Mo8P5 is a metal (Eg = 0 eV).

MoIr is a metal (Eg = 0 eV).

For Mo5Si3, the band gap is zero.

For Mo7Ir3, the band gap is zero.